Reported measurements

Ag3Sn (polycrystal, for Ag, 473 to 673 K) was studied experimentally, and its diffusion prefactor D0 equals 0.00103 cm²/s.
Nb3Al (interdiffusion, for Al, 1427 to 1773 K) was studied experimentally, and its diffusion prefactor D0 equals 2.5 cm²/s.
NaCl (low-temperature branch, for Na, 663 to 823 K) was studied experimentally, and its diffusion prefactor D0 equals 1.6e-06 cm²/s.
InP (for P, 1173 to 1273 K) was studied experimentally, and its diffusion prefactor D0 equals 7e+10 cm²/s.
Cu3Au (effective value, partially (short-range) ordered alloy, for Au) was studied experimentally, and its diffusion prefactor D0 equals 0.0065 cm²/s.
Si (for P, 1300 to 1600 K) was studied experimentally, and its diffusion prefactor D0 equals 20 cm²/s.
As measured, Ag0.935Cd0.065 (tracer diffusion in homogeneous alloy; percentages taken as atomic, for Cd, 844 to 1195 K) is found to have a diffusion prefactor D0 of 0.33 cm²/s.
As measured, Ti (β, Fe-55 tracer, for Fe) is found to have a diffusion prefactor D0 of 0.0085 cm²/s.
As measured, Na (for Na, 349 to 371 K) is found to have a diffusion prefactor D0 of 0.12 cm²/s.
As measured, Ni (for W, 1346 to 1668 K) is found to have a diffusion prefactor D0 of 2.87 cm²/s.
As measured, Fe0.7365Ni0.241Nb0.0225 (for Fe, 1273 to 1473 K) is found to have a diffusion prefactor D0 of 34800 cm²/s.
As measured, Ti (polycrystal, β, first of two Arrhenius terms, for Ni, 1198 to 1873 K) is found to have a diffusion prefactor D0 of 0.0092 cm²/s.
Ti0.959Fe0.041 (β, for Fe, 1273 to 1573 K) was studied experimentally, and its diffusion prefactor D0 equals 1.7 cm²/s.
As measured, Pu0.966Ga0.034 (polycrystal, ε, 1.0 wt% Ga, for Pu, 847 to 917 K) is found to have a diffusion prefactor D0 of 0.000698 cm²/s.
As measured, SiC (α, n-type, for B, 2073 to 2523 K) is found to have a diffusion prefactor D0 of 160 cm²/s.
As measured, Zr0.85Ca0.15O1.85 (Fm-3m, fluorite, for Zr, 1823 to 2073 K) is found to have a diffusion prefactor D0 of 0.00472 cm²/s.